composition & method & activation energy of diffusion [eV] \\
\hline
Si0.5Ge0.5 (for Sb) & experiment & 3.63 \\
Si (diamond, self-diffusion, for Si) & experiment & 5.1 \\
Ti (Im-3m, β (bcc), for Ti) & experiment & 1.35 \\
Fe (δ, self-diffusion, for Fe) & experiment & 2.4848 \\
MgO (for Fe, 1273 to 2123 K) & experiment & 1.81 \\
Fe (Im-3m, α, triply zone-refined iron; break in slope at 50 °C, for H) & experiment & 0.069 \\
Cu2O (pO2^0.4 dependence, for O) & experiment & 1.5474 \\
MgO (for Y, 1713 to 2033 K) & experiment & 3.1 \\
Ge (substitutional, for Ag, 1073 to 1173 K) & experiment & 2.23 \\
Be (for H) & experiment & 0.294 \\
Si (substitutional diffusion, intrinsic, for P) & experiment & 3.66 \\
Si (intrinsic, low impurity concentration, for P) & experiment & 3.66 \\
Si (for As) & experiment & 3.6 \\
InSb (for Zn, 635 to 781 K) & experiment & 1.35 \\
AlAs (film, intrinsic, As-rich (about 1 atm As), for Ga) & experiment & 3.48 \\
Si (probably for positively charged H, for H) & experiment & 0.48 \\
Si0.8Ge0.2 (unstrained, for Ge) & experiment & 4 \\
Si (substitutional C, effective diffusivity from C indiffusion, for C) & experiment & 3.1 \\
CsCl (Pm-3m, α (CsCl structure), approximate, common value for Ar, Kr and Xe, for Kr) & experiment & 1.2 \\
Pd (for T) & experiment & 0.185 \\
Ta (bcc, above -20 C, small D concentration, for D) & experiment & 0.16 \\
Al (for Al) & experiment & 1.47 \\
Ni33.3Zr66.7 (amorphous, for Pt) & experiment & 2.4 \\
TiCuH0.94 (polycrystal, tetragonal, for H, 465 to 560 K) & experiment & 0.84 \\
Ta (bcc, mean of literature values, for N) & experiment & 1.6 \\
NaCl (for Na) & experiment & 1.6045 \\
NiCr2O4 (for Cr) & experiment & 3.1 \\
FeO (wüstite, self-diffusion, at fixed iron vacancy fraction, for Fe) & experiment & 1.2055 \\
CdTe (Cd pressure of congruent sublimation, for In, 873 to 1173 K) & experiment & 1.1 \\
InP (F-43m, zincblende, for Ag) & experiment & 0.59 \\
Zr (Im-3m, polycrystal, β, for Cr, 1209 to 1409 K) & experiment & 1.3833 \\
NiO (bulk (lattice) diffusion, for Co) & experiment & 2.43 \\